Q: What isomer shift has been measured for TeO3 (β, 125Te, against ZnTe, for Te)?
A: -1.16 mm/s.

Task: give the experimental result for Ba0.1La0.9CoO3 (relative to Fe metal; high-energy line, high-spin trivalent site, for Fe, 407 K).
Answer: isomer shift 0.38 mm/s

Q: What isomer shift has been measured for Fe2(PO4)O (Pnma, α, Fe(III) site, relative to α-iron, for Fe, 295 K)?
A: 0.451 mm/s.

Task: give the experimental result for Co(NH3)6SbCl6 (relative to 121Sb in SnO2, for Sb, 80 K).
Answer: isomer shift -19.3 mm/s

Q: What isomer shift has been measured for Ca2.5Ce0.5Zr2Fe3O12 (garnet, relative to alpha-Fe, tetrahedral site T2, for Fe, 298 K)?
A: 0.193 mm/s.

Q: What isomer shift has been measured for Na0.26Ca0.74Al1.74Si2.26O8 (plagioclase, against metallic iron at 295 K, trace Fe2+ at Ca sites, natural sample, for Fe, 77 K)?
A: 1.26 mm/s.

Task: give the experimental result for Na2Fe(CN)5NO(H2O)2 (57Fe, against alpha-Fe at 300 K, for Fe).
Answer: isomer shift -0.2576 mm/s

Task: give the experimental result for Pd1.75MnSb (relative to InSb at 100 K, for Sb, 100 K).
Answer: isomer shift 1.1 mm/s

Q: What isomer shift has been measured for NH4SbF6 (relative to CaSnO3 source, for Sb, 4.2 K)?
A: 2.53 mm/s.

Task: give the experimental result for Li13Sn5 (relative to BaSnO3, second 2d site, for Sn, 298 K).
Answer: isomer shift 2.05 mm/s

Q: What isomer shift has been measured for ZnS (F-43m, sphalerite, relative to stainless steel; Fe2+ impurity in ZnS, for Fe, 80 K)?
A: 0.95 mm/s.

Task: give the experimental result for Hg2Pt (199Hg, against 199Au(Pt) source, for Hg, 4.2 K).
Answer: isomer shift 0.1 mm/s

Q: What isomer shift has been measured for EuFe2Si2 (relative to 151Sm2O3 source, for Eu)?
A: -0.7 mm/s.

Task: give the experimental result for FeOOH (γ, relative to sodium nitroprusside (SNP), for Fe).
Answer: isomer shift 0.648 mm/s

Q: What isomer shift has been measured for C (polycrystal, diamond, vs alpha-Fe; dilute implanted 57Fe, substitutional site, CVD diamond, for Fe, 298 K)?
A: -0.9 mm/s.

Task: give the experimental result for Zn0.97Fe0.03O (P63mc, powder, zincite, relative to alpha-Fe; as-milled, nominal composition, for Fe, 298 K).
Answer: isomer shift 0.22 mm/s